formula	static permittivity (lab-measured)
Ba8Ta6NiO24 (ceramic, microwave frequency)	27.5
MgAl2O4 (ceramic, spinel)	9.2
CaTiO3 (ceramic, at 600 MHz)	156
BaHf0.5Ti0.5O3 (film, cubic perovskite, at 100 kHz, polycrystalline, after rapid anneal at 700 C, approximate)	90
ZnTe (F-43m, zincblende)	10.1
KAlSi3O8 (orthoclase, natural mineral)	6.2
Ba4.5Gd9Ti18O54 (ceramic, at microwave frequency)	76
NaAlSi3O8 (albite, at 1 MHz)	6.95
CdS (clamped, along c)	9.25
Ba3MgNb2O9 (ceramic, hexagonal perovskite, at 1 kHz)	33
CaLa3NdTi4O15 (ceramic, microwave frequency)	43.1
TlCl (at 1-100 kHz, 293 K)	32.2